Researchers measured Ca4Al2O6Cl2(H2O)10 (at 589 nm, hexagonal, along c) and found that its refractive index is 1.533.

When Gd3Sc2Ga3O12 (Cr-doped) is measured, the refractive index is 1.942.

When BiNi2OH(AsO4)2(H2O) (at 589 nm, middle principal value) is measured, the refractive index is 1.95.

Researchers measured Mg3Si2O5(OH)4 (at 589 nm, chrysotile) and found that its refractive index is 1.54.

When LaF3 (at 1064 nm, 300 K) is measured, the refractive index is 1.592.

Researchers measured NaCa3(UO2)(SO4)(CO3)3F(H2O)10 (Cmmm, at 589 nm, schroeckingerite, synthetic, middle principal value) and found that its refractive index is 1.543.

Researchers measured BaTiO3 (perovskite) and found that its refractive index is 2.4.

Researchers measured Al2O3 (visible light, approximate average value) and found that its refractive index is 1.7.

Researchers measured CdS (at 532 nm) and found that its refractive index is 2.6.

When Sr(OH)2(H2O)8 (P4/ncc, at 589 nm, tetragonal, along c) is measured, the refractive index is 1.4758.

When NH4Sc(SO4)2 (at 589 nm, greatest principal value) is measured, the refractive index is 1.565.

Researchers measured KBr (at 600 nm) and found that its refractive index is 1.555.

When AlF3 (film, at 200 nm, ion beam sputtered) is measured, the refractive index is 1.5.

Researchers measured SiC (at 589 nm, moissanite (hexagonal), along c) and found that its refractive index is 2.697.

Researchers measured (NH4)2MgH2(PO4)2(H2O)4 (at 589 nm, schertelite, least principal value) and found that its refractive index is 1.508.

When BaBr2 (at 589 nm, 298 K) is measured, the refractive index is 1.75.

When KHCO3 (at 589 nm, monoclinic, single value listed) is measured, the refractive index is 1.482.

Researchers measured ZnS (ceramic, at 10000 nm, optical ceramic grade KO-2, 293 K) and found that its refractive index is 2.1993.

Researchers measured P (white (yellow), cubic) and found that its refractive index is 2.144.

When ZrSiO4 (I41/amd, at 589 nm, zircon, high (non-metamict) type, in the basal plane) is measured, the refractive index is 1.925.

Researchers measured Ca2Na3(SO4)3(OH) (at 589 nm, cesanite) and found that its refractive index is 1.57.

When As2S3 (amorphous, at 820 nm) is measured, the refractive index is 2.42.

Researchers measured ZnTe (F-43m, zinc blende) and found that its refractive index is 2.72.

Researchers measured MnCl2 (white light, along c) and found that its refractive index is 1.622.